La5Ti2CuS5O7 exhibits a band gap of around 1.9 eV. For pentatitanium trisilicide (Ti5Si3), the band gap is zero.